Reported measurements

| formula | optical gap [eV], measured |
|---|---|
| CdS (film, electrodeposited, as deposited, optical spectra) | 2.5 |
| EuSe (Fm-3m, cubic, 4f-5d transition, optical spectroscopy) | 1.8 |
| Zn1.44GeN2.08O0.38 (P63mc, powder, wurtzite, approximate, from absorption edge, diffuse reflectance) | 2.7 |
| TiO2 (film, anatase, undoped, APCVD film) | 3.2 |
| SrTiO3 (photocatalyst material) | 3.3 |
| CdO (film, direct; solution-deposited on glass, 0.025 M precursor, Tauc plot) | 2.2 |
| CdO (film, 1 M% Mn-doped, SILAR-grown) | 2.3 |
| In2S3 (film, Sn-doped, Sn:In 1%, direct, 300 nm thick, Tauc plot) | 2.8 |
| GaSe (approximate one-photon absorption edge, 298 K) | 2.0 |
| Bi12SiO20 (sillenite, edge from peak of first derivative of absorption coefficient, optical absorption, 298 K) | 3.1 |
| ZnO (P63mc, wurtzite, direct) | 3.3 |
| Si (amorphous, film, a-Si:H, hydrogenated, undoped, 100 kHz glow discharge) | 1.7 |
| In2Te3 (β, absorption, 82 K) | 1.1 |
| PbSe (indirect transitions, extrapolated absorption edge, optical absorption, 300 K) | 0.3 |
| C (amorphous, film, diamond-like carbon, pulsed-laser deposited, mixed sp2/sp3) | 1.1 |
| ZnO (P63mc, film, wurtzite, direct, undoped, Tauc plot) | 3.3 |
| Al0.0732Ga0.9268N (P63mc, film, wurtzite, n-type unintentionally doped, on sapphire, UV-VIS transmission, 298 K) | 3.6 |
| WO3 (film, monoclinic, dense oxide layer on polished W, diffuse reflectance) | 2.6 |
| ZnO (film, n-type, approximate value) | 3.3 |
| Se (amorphous, film, optical absorption, 298 K) | 2.0 |
| BaBi2O6 (PbSb2O6 type, diffuse reflectance) | 2.6 |
| RuP2 (flux-grown, contains 0.85 wt% Sn, optical absorption edge, 298 K) | 0.8 |
| SnO2 (P42/mnm, rutile, E parallel to c, along c) | 3.8 |
| Si (low temperature) | 1.2 |
| WO3 (ε, slightly reduced WO3-x, insulating phase below about 250 K) | 3.0 |
| SnSe (film, orthorhombic, CVD film, p-type, may be Se-rich, optical absorption) | 1.2 |
| In2Se3 (film, γ, defect wurtzite, co-evaporated InxSey buffer layer, phase identified by XRD, optical studies) | 2.1 |
| As2Se3 (amorphous, optical absorption, 300 K) | 1.8 |
| ZnO (P63mc, film, wurtzite, direct, spray pyrolysis on glass, 0.3 M precursor, Tauc plot, 298 K) | 3.2 |
| ZnO (film, oxygen-annealed PLD film, low carrier concentration, transmittance, 298 K) | 3.2 |
| NiO (film, SILAR film, annealed at 400 C, 13 nm crystallites) | 3.1 |
| Cr2O3 (film, spray pyrolysis on glass at 500 C, optical absorption and transmission) | 3.4 |